Experimental results

Si (interstitial diffusion, for S, 1323 to 1643 K) | measured | activation energy of diffusion 2.2 eV
KBr (intrinsic range, for K) | measured | activation energy of diffusion 1.94 eV
AgI (for Ag, 653 to 828 K) | measured | activation energy of diffusion 0.16 eV
W (Im-3m, bcc, self-diffusion, component assigned to monovacancy mechanism, for W) | measured | activation energy of diffusion 4.93 eV
Si (indirect, from dissociative nickel diffusion, for Si, 973 to 1173 K) | measured | activation energy of diffusion 4.5 eV
VH0.45 (for H, 73 to 300 K) | measured | activation energy of diffusion 0.07 eV
Si (amorphous, purely thermal diffusion, no ion irradiation, for Ag) | measured | activation energy of diffusion 1.55 eV
Mg2SiO4 (olivine, for Ni, 1523 to 1723 K) | measured | activation energy of diffusion 4.29 eV
Ca2SiO4 (α, for Ca) | measured | activation energy of diffusion 2.385 eV
Si (high-temperature H diffusion, rounded value, for H) | measured | activation energy of diffusion 0.5 eV
NaCl (anion diffusion via vacancy pairs only, from fit to tracer diffusion data, for Cl) | measured | activation energy of diffusion 2.49 eV
Si (interstitial diffusion, for H) | measured | activation energy of diffusion 0.48 eV